compound, source, density [g/cm³]
Zn (from specific gravity), lab-measured, 7.14
K2Sn2S8 (monoclinic), lab-measured, 2.95